Values from experiment

Measurements on K2Mn(SO4)2(H2O)1.5 (at 589 nm, middle principal value) yield a refractive index of 1.512.

By experiment, one obtains for PbCuSO4(OH)2 (at 589 nm, linarite, greatest principal value) a refractive index of 1.859.

By experiment, one obtains for InSb (at 619.9 nm) a refractive index of 4.194.

By experiment, one obtains for CaCO3 (at 589 nm, biaxial polymorph, greatest principal value) a refractive index of 1.685.

Measurements on Mn7(AsO4)2(OH)8 (at 589 nm, middle principal value) yield a refractive index of 1.772.

By experiment, one obtains for PbO (at 589 nm, massicot, orthorhombic) a refractive index of 2.61.

By experiment, one obtains for CdSe (film, IR) a refractive index of 2.42.

By experiment, one obtains for Mn3Al2Si3O12 (at 589 nm, spessartite garnet) a refractive index of 1.8.

Measurements on BeO (at 589 nm, bromellite, greatest principal value) yield a refractive index of 1.735.

By experiment, one obtains for SiC (at 532.1 nm, hexagonal, in the basal plane, 298 K) a refractive index of 2.6689.

Measurements on CdS (at 589.3 nm, along c, 293 K) yield a refractive index of 2.529.

Measurements on PtSb2 (at 16000 nm, 298 K) yield a refractive index of 5.5.

By experiment, one obtains for Rb (film, at 404.7 nm) a refractive index of 0.275.

By experiment, one obtains for Be3Al2Si6O18 (at 589 nm, beryl, natural emerald, trace Cr, Emmaville Australia, in the basal plane) a refractive index of 1.575.

Measurements on MgAl(SO4)2F(H2O)18 (at 589 nm, wilcoxite, middle principal value) yield a refractive index of 1.436.

Measurements on Au (at 590 nm, electropolished) yield a refractive index of 0.18.